- CePd2Al (Pnma, polycrystal, YPd2Si type): magnetic order (measured) antiferromagnetic